Potassium lead chloride has a bandgap of 4.79 eV. PbO (tetragonal) (Eg = 1.9 eV) is a semiconductor.